Experimental results

Sr(NO3)2 (powder, cubic, 293 K) was studied experimentally, and its unit cell equals a = 7.78 Å.
As measured, Zr2Si (I4/mcm, C16) is found to have a unit cell of a = 6.609 Å, c = 5.298 Å.
ZnTe (F-43m, zincblende (B3)) was studied experimentally, and its unit cell equals a = 6.08 Å.
As measured, GdH3 (hexagonal, H/M 2.9-3.0) is found to have a unit cell of c = 6.71 Å.
BaFeO2.85 (P63/mmc, hexagonal BaTiO3 type) was studied experimentally, and its unit cell equals a = 5.69 Å, c = 13.89 Å.
As measured, YBa2Cu2.98Ni0.02O6.94 (ceramic, annealed 800 C in N2, then reoxygenated) is found to have a unit cell of a = 3.819 Å, b = 3.887 Å, c = 11.689 Å.
Fe4N (γ' (cubic)) was studied experimentally, and its unit cell equals a = 3.797 Å.
As measured, NaBa2Nb5O15 (orthorhombic tungsten bronze) is found to have a unit cell of a = 17.592 Å, b = 17.636 Å, c = 7.99 Å.